Laboratory data

formula & method & static permittivity \\
\hline
SiO2 (amorphous, at 10 kHz, 293 K) & experiment & 3.85 \\
PbZr0.54Ti0.46O3 (film, sol-gel film) & experiment & 950 \\
Al2O3 (ceramic, at microwave frequency, about 10 GHz) & experiment & 9.5 \\
Na2SO4 (298 K) & experiment & 7.9 \\
Ca0.7Sm0.3Ti0.7Ga0.3O3 (ceramic, microwave frequency) & experiment & 51 \\
LiI & experiment & 16.85 \\
ZnSe & experiment & 8.33 \\
GaAs (at 10 GHz, resistivity 1e8 ohm cm) & experiment & 12.9 \\
(BiFeO3)0.71(BaTiO3)0.29 (ceramic, with 1.5% MnO2 added) & experiment & 525 \\
NaCl (ceramic, microwave frequency, cold sintered with deionized water) & experiment & 5.55 \\
BN & experiment & 3.9 \\
Ba0.4La4Ti3.4O13.2 (ceramic, microwave frequency) & experiment & 45 \\
MnTa2O6 (ceramic, at microwave frequencies) & experiment & 20.3 \\
LiNbO3 (in the basal plane) & experiment & 44.3 \\
Gd2O3 (Ia-3, film, cubic, alpha-Mn2O3 type, approximate, thin epitaxial film) & experiment & 14 \\
Si3N4 (amorphous, film, at 1 MHz, laser CVD film, hydrogenated, 5 at.% O, 4 at.% C) & experiment & 7.1 \\
CuBr & experiment & 8 \\
H2O (ice I) & experiment & 99 \\
Pb(Zr0.52Ti0.48)O3 (ceramic, poled, along poling axis, constant stress, along c) & experiment & 1200 \\
BaTiO3 (Z-cut, poled piezoelectric) & experiment & 1700 \\
ZrO2 (film, tetragonal, as-deposited MOCVD film, 5 kHz to 1000 kHz, approximate) & experiment & 19 \\
Bi3NbO7 (ceramic, microwave frequency, sintered at 930 C) & experiment & 98 \\
Na0.76Ca0.24Al1.24Si2.76O8 (plagioclase (oligoclase), radio frequency) & experiment & 6.03 \\
PbTi0.48Zr0.52O3 (ceramic, poled piezoelectric ceramic, eps33 along poling axis) & experiment & 730 \\
CeO2 (polycrystal, polycrystalline film grown by PVD) & experiment & 26 \\
S (along c) & experiment & 4.61 \\
CoO (Fm-3m, NaCl type) & experiment & 10 \\
SiO2 (α, in the basal plane) & experiment & 4.58 \\
BaTi4O9 (ceramic, microwave frequency, citrate route, sintered 1250 C) & experiment & 36 \\
ErMnO3 (hexagonal, approximate intrinsic bulk value, 1 Hz to 1 MHz, interface contribution excluded, along c) & experiment & 15 \\
Al2O3 (sapphire, microwave, one of two anisotropic values) & experiment & 11.6 \\
Al2O3 (ceramic, at 10 GHz) & experiment & 9.8 \\